Values from experiment

When KAlSi3O8 (sanidine) is measured, the monoclinic angle β is 116.58 °.
Researchers measured Cu2Pb2Si5O14(H2O)14 (powder, luddenite) and found that its monoclinic angle β is 90.78 °.
When Ca2B5O9(OH)(H2O) (tyretskite, monoclinic polytype) is measured, the monoclinic angle β is 114.97 °.
When Ti3O5 (β (monoclinic), 298 K) is measured, the monoclinic angle β is 91 °.
Researchers measured Li3ZrS3 and found that its monoclinic angle β is 100 °.
When CoCl2(H2O)6 (CoCl2·6H2O type, monoclinic) is measured, the monoclinic angle β is 122.33 °.
Researchers measured CsAlBP2O8(OH) (monoclinic) and found that its monoclinic angle β is 104.19 °.
When P4S4 (α, monoclinic) is measured, the monoclinic angle β is 102.65 °.